What is the bandgap of Ge10Lu5Rh4? It has none, as it is a metal.

La3Pd4Ge4 is metallic, so its bandgap is 0 eV.